[measured] LaYCaBa2Cu2Ti3O14 (quintuple perovskite): unit cell = a = 3.868 Å
[measured] Mg2SiO4 (Fd-3m, ringwoodite (γ), hydrous, 0.74 wt% H2O): unit cell = a = 8.069 Å
[measured] UAl0.8Ni4.2 (F-43m, UNi5 type (AuBe5 type), cubic): unit cell = a = 6.805 Å
[measured] ZnO (P63mc, wurtzite, 300 K): unit cell = a = 3.245 Å
[measured] Cd0.5Ni0.5Fe2O4 (Fd-3m, ceramic, spinel): unit cell = a = 8.51 Å
[measured] Ca10(VO4)6Cl2 (apatite): unit cell = c = 6.79 Å
[measured] Nd2O3 (P-3m1, La2O3 type (D5_2), high-temperature form): unit cell = a = 3.84 Å, c = 6.01 Å
[measured] Cu2O2(UO2)3(CO3)2(OH)2(H2O)4 (roubaultite): unit cell = a = 7.767 Å, b = 6.924 Å, c = 7.85 Å